Laboratory data

[lab-measured] RbCl (293 K): formation enthalpy = -105 kcal/mol
[lab-measured] CaB6 (298 K): formation enthalpy = -28.6 kcal/mol
[lab-measured] PbBr2 (298 K): formation enthalpy = -66.6 kcal/mol
[lab-measured] Sc(OH)2Cl (298 K): formation enthalpy = -303 kcal/mol
[lab-measured] Hg(NCS)2 (thiocyanate): formation enthalpy = 48 kcal/mol
[lab-measured] Na3PO4 (291 K): formation enthalpy = -457 kcal/mol
[lab-measured] BaO2 (298 K): formation enthalpy = -152.5 kcal/mol
[lab-measured] ZrC (298 K): formation enthalpy = -48.5 kcal/mol
[lab-measured] Mn(OH)2 (pyrochroite, 298 K): formation enthalpy = -167.3 kcal/mol
[lab-measured] NH4NO3 (solid, 298 K): formation enthalpy = -88.3 kcal/mol
[lab-measured] ReBr3 (298 K): formation enthalpy = -40 kcal/mol
[lab-measured] SO3 (298 K): formation enthalpy = -108.6 kcal/mol
[lab-measured] RbI (298 K): formation enthalpy = -80.6 kcal/mol
[lab-measured] AgNCS: formation enthalpy = 21 kcal/mol
[lab-measured] SrS2O6(H2O)4 (298 K): formation enthalpy = -693.1 kcal/mol
[lab-measured] CdI2 (298 K): formation enthalpy = -48.8 kcal/mol
[lab-measured] InI3 (298 K): formation enthalpy = -55 kcal/mol
[lab-measured] SnI2 (298 K): formation enthalpy = -34.3 kcal/mol
[lab-measured] VC (derived from vapour pressures at 2346-2545 K, 298.15 K): formation enthalpy = -22.7 kcal/mol
[lab-measured] Mg3Si4O10(OH)2 (298 K): formation enthalpy = -1415 kcal/mol
[lab-measured] Pb3V2O8 (powder, from the elements, 298.15 K): formation enthalpy = -567.7 kcal/mol
[lab-measured] Cs2CrO4 (298 K): formation enthalpy = -341.57 kcal/mol
[lab-measured] WOBr4 (298 K): formation enthalpy = -130.1 kcal/mol
[lab-measured] WO2Cl2: formation enthalpy = -187.2 kcal/mol